Measured properties

[lab-measured] RbBr (Fm-3m, NaCl structure, 100 K): linear thermal expansion coefficient = 30 10⁻⁶/K
[lab-measured] Fe (Im-3m, α, bcc, 273 to 373 K): linear thermal expansion coefficient = 12 10⁻⁶/K
[lab-measured] Ba6.2Si46 (Pm-3n, type-I clathrate, 300 to 873 K): linear thermal expansion coefficient = 10 10⁻⁶/K
[lab-measured] Ir (273 to 1473 K): linear thermal expansion coefficient = 8.2 10⁻⁶/K